Measured properties

compound & method & spontaneous polarisation [μC/cm²] \\
\hline
BiFeO3 (approximate) & experiment & 90 \\
LiNbO3 (along c, 298 K) & experiment & 71 \\